samarium tantalate (SmTaO4)
Band gap: 3.68 eV

Ta3Si
Band gap: 0 eV

K3Ta2AsS11
Band gap: 2.21 eV

VTa3S6
Band gap: 0 eV